Laboratory data

Measurements on POClBr2 yield a melting point of 304.2 K.
Measurements on Nb yield a melting point of 2770 K.